Reported measurements

TiO2 (ceramic, hot-pressed, load 0.49 N) | experimental | microindentation hardness 10.75 GPa
Mo3Si (Pm-3n, A15) | experimental | microindentation hardness 15 GPa
GaAs (F-43m, sphalerite) | experimental | microindentation hardness 7.5 GPa
Cr3C2 (rhombic) | experimental | microindentation hardness 13.3 GPa